{"formula": "WO3 (approximate, n-type)", "source": "lab-measured", "electron mobility [cm²/(V s)]": 12}
{"formula": "CdSe (purest material, drift, 300 K)", "source": "lab-measured", "electron mobility [cm²/(V s)]": 800}
{"formula": "SiC (P63mc, 6H, approximate maximum value, along c, 298 K)", "source": "lab-measured", "electron mobility [cm²/(V s)]": 100}
{"formula": "GaSb (6.8e+16 carriers per cm³, n-type, ohmic (low field), 300 K)", "source": "lab-measured", "electron mobility [cm²/(V s)]": 3100}
{"formula": "Si (lightly doped n-type, 298 K)", "source": "lab-measured", "electron mobility [cm²/(V s)]": 1350}
{"formula": "GaP (near-intrinsic impurity level, 400 K)", "source": "lab-measured", "electron mobility [cm²/(V s)]": 100}
{"formula": "Ge (1e+17 carriers per cm³, doping 1e17 cm-3, read from mobility-doping curves)", "source": "lab-measured", "electron mobility [cm²/(V s)]": 2100}
{"formula": "GaAs (film, 6.3e+14 carriers per cm³, Sn-doped, MBE layer on (100) GaAs, 300 K)", "source": "lab-measured", "electron mobility [cm²/(V s)]": 8480}
{"formula": "InN (film, 4e+17 carriers per cm³, In-polar MBE epilayer, lowest dislocation density, (102) FWHM 950 arcsec, Hall)", "source": "lab-measured", "electron mobility [cm²/(V s)]": 2150}
{"formula": "ZnO (film, heavily Ga,In-codoped (3 wt% Ga2O3, 0.25 wt% In2O3 source), 693.0 nm thick, on glass, Hall, 298 K)", "source": "lab-measured", "electron mobility [cm²/(V s)]": 33.4}
{"formula": "GaAs (film, 1e+14 carriers per cm³, undoped, OMVPE grown, Hall, 77 K)", "source": "lab-measured", "electron mobility [cm²/(V s)]": 86000}
{"formula": "GaAs (2e+18 carriers per cm³, at p-type doping level of 2e18 cm-3)", "source": "lab-measured", "electron mobility [cm²/(V s)]": 2200}
{"formula": "Au (approximate value)", "source": "lab-measured", "electron mobility [cm²/(V s)]": 30}
{"formula": "Ta2O5 (1373 K)", "source": "lab-measured", "electron mobility [cm²/(V s)]": 0.05}
{"formula": "GaAs (intrinsic, 300 K)", "source": "lab-measured", "electron mobility [cm²/(V s)]": 8500}
{"formula": "In2O3 (film, Zr-doped, spray pyrolysis film)", "source": "lab-measured", "electron mobility [cm²/(V s)]": 170}